Experimental results

Researchers measured Sn (polycrystal, large-angle boundaries, free energy) and found that its grain-boundary energy is 0.16 J/m².
When Al (polycrystal, nonspecial (random) boundaries) is measured, the grain-boundary energy is 0.38 J/m².
When Cu (polycrystal, average over grain boundaries, mean of four measurements) is measured, the grain-boundary energy is 0.55 J/m².
Researchers measured Fe (polycrystal, δ, average high-angle boundaries, 1723 K) and found that its grain-boundary energy is 0.47 J/m².
Researchers measured Cu (fcc, coherent twin boundary, 1073 K) and found that its grain-boundary energy is 0.024 J/m².
Researchers measured Pt (grain boundary) and found that its grain-boundary energy is 1 J/m².
Researchers measured Fe (γ, general grain boundary, approximate, 1373 K) and found that its grain-boundary energy is 0.86 J/m².
Researchers measured Ni0.78Cr0.22 (polycrystal, average high-angle boundary, free energy, 1333 K) and found that its grain-boundary energy is 0.76 J/m².
Researchers measured Ge0.69Sn0.31 (Fd-3m, film, diamond cubic, enthalpic part only, average over grain boundaries, from grain-growth heat) and found that its grain-boundary energy is 0.11 J/m².
When Au (fcc, twin boundary on (111)) is measured, the grain-boundary energy is 0.015 J/m².
When Cu (high-angle simple twist boundary, about 45 deg, approximate, 1338 K) is measured, the grain-boundary energy is 0.5 J/m².
When Nb (polycrystal, high-angle, 2523 K) is measured, the grain-boundary energy is 0.76 J/m².